| formula | melting point [°C], experimental |
|---|---|
| K4SiO4 | 913 |
| NaAlSiO4 (carnegieite) | 1526 |
| (BBr2N3)3 | 94.5 |
| Sb2O3 | 650 |
| TiSi2 (Fddd, approximate) | 1540 |
| Ag7SnS5I (cubic) | 816 |
| EuTe | 1526 |
| Pt0.852Co0.148 (5 wt% Co) | 1765 |